Measured properties

composition & method & unit cell \\
\hline
MoN0.90 (film, cubic, oriented on MgO, grown at 500 C) & experiment & a = 4.23 Å \\
MgPr (Pm-3m, CsCl type) & experiment & a = 3.898 Å \\
H (Fm-3m, fcc, low-temperature phase, below -271.9 C) & experiment & a = 5.338 Å \\
Ba2GaInO5 (brownmillerite) & experiment & a = 6.112 Å, b = 15.565 Å, c = 5.922 Å \\
AlB12 (γ, orthorhombic) & experiment & a = 16.6 Å, b = 17.5 Å, c = 10.2 Å \\
Ne (Fm-3m, fcc) & experiment & a = 4.464 Å \\
MgGa1.2Fe0.8O4 (Fd-3m, polycrystal, spinel, slowly cooled) & experiment & a = 8.302 Å \\
MgIn2S4 (Fd-3m, spinel) & experiment & a = 10.708 Å \\
La1.4Sr1.6Mn2O7 (bilayer manganite (n = 2)) & experiment & a = 3.86 Å \\
CeHg (Pm-3m, CsCl type) & experiment & a = 3.816 Å \\
IrSi (MnP type, low-temperature form) & experiment & a = 5.558 Å, b = 3.211 Å, c = 6.273 Å \\
TlFe2Se2 (I4/mmm) & experiment & a = 3.89 Å, c = 14 Å \\